Lanthanum monoxide (LaO) is a metal (E_g = 0 eV).

Take the energy gap of strontium pyroantimonate to be approximately 4.0 eV.